In the laboratory, ErFe0.925Co0.925V0.15H3.6 (Fd-3m, MgCu2 type) shows a Curie temperature of 25 K.

According to lab measurements, Fe3P0.18B0.82 has a Curie temperature of 800 K.

In the laboratory, La0.8Ca0.2MnO3 (at 1610 Oe) shows a Curie temperature of 181 K.

According to lab measurements, Ga0.92Fe1.08O3 has a Curie temperature of 266.5 K.

According to lab measurements, CoFeNiCr (Fm-3m, fcc) has a Curie temperature of 85 K.

According to lab measurements, YCo12B6 has a Curie temperature of 150 K.

According to lab measurements, Er2Co13Fe4 (P63/mmc, Th2Ni17 type) has a Curie temperature of 1190 K.

In the laboratory, MnFe0.84Co0.11P0.51Si0.45B0.04 (from heating curve in 1 T, first-order transition) shows a Curie temperature of 295 K.

In the laboratory, FeRh (Pm-3m, CsCl type, approximate; first-order transition to antiferromagnetic state on cooling at 320-340 K) shows a Curie temperature of 670 K.

According to lab measurements, DyMn2Si2 (low-temperature ferromagnetic phase; antiferromagnetic above this) has a Curie temperature of 37 K.

According to lab measurements, Ni0.2Zn0.8Fe2O4 (Fd-3m, spinel) has a Curie temperature of 206 K.

In the laboratory, FeCr2S4 shows a Curie temperature of 170 K.

According to lab measurements, NiFe2O4 (Fd-3m, inverse spinel) has a Curie temperature of 865 K.

According to lab measurements, Li0.35Mn0.35Zn0.20Fe2.10O4 (ceramic) has a Curie temperature of 708 K.

According to lab measurements, Er (ferromagnetic to antiferromagnetic transition) has a Curie temperature of 20 K.

According to lab measurements, SmCo9Si2 has a Curie temperature of 473 K.